{"formula": "Si (Fd-3m, polycrystal, diamond, residual Si bonding phase in reaction-bonded SiC)", "source": "experimental", "zone-centre TO phonon [cm⁻¹]": 521}